Measured properties

Experiments find that Ni (99.8% pure, 300 K) has a density of 8.9 g/cm³.

Experiments find that UO2 (approximate, theoretical density) has a density of 11 g/cm³.

Experiment gives Pb2Bi2Te2S3 (saddlebackite, hexagonal, calculated from X-ray cell) a density of 7.6 g/cm³.

Experiments find that TbAl3 (hexagonal) has a density of 5.1 g/cm³.

Experiments find that Mn1.08Bi (quenched high-temperature phase (QHTP), metastable quenched phase) has a density of 9.1 g/cm³.

Experiments find that Y2FeBe2Si2O10 (P21/c, gadolinite, synthetic) has a density of 4.4 g/cm³.

Experiment gives Sb2S2O (kermesite) a density of 4.7 g/cm³.

Experiments find that NaI has a density of 3.6 g/cm³.

Experiment gives Fe3O4 (Fd-3m, magnetite, inverse spinel, theoretical (X-ray) density) a density of 5.2 g/cm³.

Experiment gives MoO3 (orthorhombic) a density of 4.7 g/cm³.

Experiments find that Mn (δ, high-temperature phase, first solid formed on freezing) has a density of 6.2 g/cm³.

Experiments find that P2O5 (amorphous) has a density of 2.5 g/cm³.

Experiment gives BaThO3 (Pm-3m, cubic perovskite, theoretical density) a density of 7.6 g/cm³.

Experiments find that Na2Ca3Al2F14 (I213, verneite, from unit cell and empirical formula of natural sample) has a density of 3 g/cm³.

Experiments find that Fe (alpha) has a density of 7.9 g/cm³.

Experiments find that Pb5Sb4S11 (α, boulangerite, monoclinic) has a density of 6.2 g/cm³.

Experiment gives Fe2O3 (hematite, mineral, listed as specific gravity) a density of 5.3 g/cm³.

Experiments find that Al2(PO4)(OH)3(H2O) (senegalite) has a density of 2.6 g/cm³.

Experiment gives Dy2O2S a density of 7.9 g/cm³.

Experiment gives K2Ca5(SO4)6(H2O) (C2/c, görgeyite, calculated from X-ray cell) a density of 2.9 g/cm³.

Experiments find that SnSe (Pnma, orthorhombic) has a density of 6.2 g/cm³.

Experiment gives Si3N4 (amorphous, film, laser CVD film, hydrogenated, 5 at.% O, 4 at.% C) a density of 2.4 g/cm³.

Experiments find that Gd3Fe5O12 (Ia-3d, garnet, theoretical density from lattice constant) has a density of 6.4 g/cm³.

Experiments find that (NH4)2SO4 (Pnma, mascagnite) has a density of 1.8 g/cm³.